Values from experiment

When Si (donor, for Sb) is measured, the defect level below the conduction band is 0.043 eV.
When Si (donor, singly ionized S center, for S) is measured, the defect level below the conduction band is 0.37 eV.
Researchers measured SiC (P63mc, 4H, donor, C site, one of two inequivalent sites, for N) and found that its defect level below the conduction band is 0.066 eV.
When Si (double donor, D0 to D+, for Se) is measured, the defect level below the conduction band is 0.3 eV.